[lab-measured] Gd2(SO4)3(H2O)8 (powder, from susceptibility between about 1.3 and 300 K, for Gd): effective paramagnetic moment = 7.82 μB
[lab-measured] TbB4 (powder, for Tb): effective paramagnetic moment = 9.3 μB
[lab-measured] NpB4 (P4/mbm, ThB4 type, approximate, for Np): effective paramagnetic moment = 1.4 μB
[lab-measured] Pr (P63/mmc, α, for Pr, 298 K): effective paramagnetic moment = 3.56 μB
[lab-measured] Bi4Ti2.98Mn0.02O12 (layered perovskite, from susceptibility at this temperature; oxygen content nominal, for Mn, 90 K): effective paramagnetic moment = 4.8 μB
[lab-measured] Eu2(SO4)3 (fit 293-673 K with temperature-independent paramagnetism subtracted, for Eu): effective paramagnetic moment = 3.64 μB
[lab-measured] CeZn2 (Imma, KHg2 type, for Ce): effective paramagnetic moment = 2.25 μB
[lab-measured] U3Sb4 (for U): effective paramagnetic moment = 3.01 μB
[lab-measured] CsOsF6 (approximate, Curie law, for Os): effective paramagnetic moment = 3.3 μB
[lab-measured] CoF3(H2O)3 (high-spin Co(III), for Co, 298 K): effective paramagnetic moment = 4.47 μB
[lab-measured] Co2TiAl (Fm-3m, L2_1, for Co): effective paramagnetic moment = 1.47 μB
[lab-measured] Gd2ClC (for Gd): effective paramagnetic moment = 7.9 μB
[lab-measured] VCl2 (at the stated temperature, no Weiss correction, for V, 298 K): effective paramagnetic moment = 2.41 μB
[lab-measured] AmF3 (for Am): effective paramagnetic moment = 0.63 μB
[lab-measured] K10H2MnNb12O38(H2O)21 (for Mn, 77 K): effective paramagnetic moment = 3.87 μB
[lab-measured] NdS (for Nd): effective paramagnetic moment = 3.24 μB
[lab-measured] Cr(NH3)4(H2O)SO4 (for Cr, 90 K): effective paramagnetic moment = 4.74 μB
[lab-measured] LuMn6Sn6 (for Mn): effective paramagnetic moment = 3.47 μB
[lab-measured] MnBr2(H2O)4 (monoclinic, for Mn): effective paramagnetic moment = 5.93 μB
[lab-measured] PuRh2 (Fd-3m, cubic Laves phase (MgCu2 type), modified Curie-Weiss fit, bare value before renormalisation, for Pu): effective paramagnetic moment = 0.88 μB
[lab-measured] K3MoCl6 (for Mo, 297 K): effective paramagnetic moment = 3.83 μB
[lab-measured] Ho0.8Lu0.2B12 (reduced low-temperature value near 8 K, below high-temperature Curie-Weiss moment; H = 100 Oe, for Ho): effective paramagnetic moment = 9.5 μB
[lab-measured] TbAl2 (Fd-3m, C15, for Tb): effective paramagnetic moment = 9.82 μB
[lab-measured] (NH4)2Ni(SO4)2(H2O)6 (for Ni, 300 K): effective paramagnetic moment = 3.23 μB